By experiment, one obtains for Pb (standard enthalpy of vaporization to monatomic gas at 298 K, 298 K) a cohesive energy of 195 kJ/mol. Measurements on Mo (bcc) yield a cohesive energy of 657.3 kJ/mol. Measurements on Te (standard enthalpy of atomisation) yield a cohesive energy of 196.6 kJ/mol. Measurements on Ru (standard enthalpy of atomisation, 298 K) yield a cohesive energy of 651 kJ/mol. By experiment, one obtains for Cs (sublimation enthalpy) a cohesive energy of 78 kJ/mol. Measurements on Mg (enthalpy of atomisation) yield a cohesive energy of 147.7 kJ/mol. Measurements on Ar (solid, atomization enthalpy at 0 K, 0 K) yield a cohesive energy of 7.7 kJ/mol. By experiment, one obtains for Cs a cohesive energy of 76.5 kJ/mol. Measurements on Er (enthalpy of atomisation at 298 K, 298 K) yield a cohesive energy of 317.1 kJ/mol. By experiment, one obtains for Mn (enthalpy of atomisation at 298 K, 298 K) a cohesive energy of 285 kJ/mol. By experiment, one obtains for Ba (standard enthalpy of atomisation, not 0 K energy) a cohesive energy of 177.8 kJ/mol. By experiment, one obtains for Li (standard sublimation enthalpy) a cohesive energy of 155.2 kJ/mol. By experiment, one obtains for Te (hexagonal, enthalpy of atomisation at 298 K, 298 K) a cohesive energy of 199 kJ/mol. Measurements on W (atomization enthalpy at 298 K, 298 K) yield a cohesive energy of 849.4 kJ/mol. By experiment, one obtains for Na (standard atomisation enthalpy at 298 K, 298 K) a cohesive energy of 108 kJ/mol. Measurements on Al (standard enthalpy of atomization, not 0 K) yield a cohesive energy of 330 kJ/mol. By experiment, one obtains for Te (atomisation enthalpy at 298 K, 298 K) a cohesive energy of 197 kJ/mol. By experiment, one obtains for Hf (atomisation enthalpy at 298 K, from standard state, 298 K) a cohesive energy of 619 kJ/mol. By experiment, one obtains for V (standard enthalpy of vaporization to monatomic gas at 298 K, 298 K) a cohesive energy of 516 kJ/mol. Measurements on Am (P63/mmc, double-hexagonal close packed, enthalpy of vaporization at 298 K, 298 K) yield a cohesive energy of 284 kJ/mol. Measurements on Ga (standard enthalpy of atomisation, 298 K) yield a cohesive energy of 277 kJ/mol. Measurements on Sm (enthalpy of formation of the gas at 298.15 K, 298.15 K) yield a cohesive energy of 206.7 kJ/mol. Measurements on Tb (enthalpy of atomization) yield a cohesive energy of 389 kJ/mol. By experiment, one obtains for Tc (enthalpy of atomization) a cohesive energy of 648 kJ/mol. By experiment, one obtains for Po (enthalpy of atomization at 298.15 K, 298.15 K) a cohesive energy of 146 kJ/mol. Measurements on Mn (heat of atomization) yield a cohesive energy of 284 kJ/mol. By experiment, one obtains for Na (standard enthalpy of atomisation, 298 K) a cohesive energy of 107.3 kJ/mol. Measurements on Hf (enthalpy of atomisation at 298.15 K, 298.15 K) yield a cohesive energy of 619.2 kJ/mol. Measurements on Au (Fm-3m, A1 (fcc), enthalpy of sublimation at 298 K, 298 K) yield a cohesive energy of 368.2 kJ/mol. Measurements on Sc (enthalpy of atomization) yield a cohesive energy of 376 kJ/mol. By experiment, one obtains for Ni (heat of atomization) a cohesive energy of 430 kJ/mol. By experiment, one obtains for Ca (sublimation enthalpy at 298 K, 298 K) a cohesive energy of 178 kJ/mol.